Laboratory data

compound	second-harmonic coefficient (measured) [pm/V]
CuI (F-43m, at 1064 nm, zincblende, d14)	-3.97
LiB3O5 (orthorhombic, d31)	-0.67
AgGaSe2 (d36, approximate)	30
Nd0.2Y0.8Al3(BO3)4 (at 1320 nm, trigonal, d11)	1.36
LiIO3 (at 1060 nm, d31)	5
ZnSiAs2 (I-42d, chalcopyrite, d14, relative to GaAs d14 = 90 pm/V)	73
KH2PO4 (at 1060 nm, d36)	0.51
RbTiOPO4 (at 1064 nm, d33)	17.1
CdS (at 1064 nm, d33)	19.1
LiInSe2 (at 2800 nm, d31)	10.4
SiO2 (at 1064 nm, α-quartz, d11, adopted reference value)	0.3
SiO2 (quartz (point group 32), d11)	0.33
LiNbO3 (at 1152.3 nm, d31)	5.16
KNbO3 (d33)	21
BaB2O4 (at 1064 nm, β, d22, absolute value)	2.2
BiB3O6 (d132, full tensor notation)	2.4
RbTiOPO4 (orthorhombic, d32)	3.6
LiNbO3 (at 1064 nm, trigonal, d31, congruent)	4.64
RbTiOPO4 (d24)	3.6
Ba2NaNb5O15 (d24)	11.4
LiB3O5 (d33, magnitude, sign undetermined)	0.04
NH4H2PO4 (d36)	0.45
Pb5Ge3O11 (at 1064 nm, d11)	0.96
K3Li2Nb5O15 (at 1064.2 nm, d33, point group 4mm)	11.2